Ba8Sn4S15 has a 2.31 eV bandgap.

BaCuTeF is characterized by a bandgap of 2.3 eV.